Task: give the experimental result for Sm (apparent moment at ordinary temperatures, for Sm).
Answer: effective paramagnetic moment 1.74 μB

Q: What effective paramagnetic moment has been measured for GdRh3 (for Gd)?
A: 7.85 μB.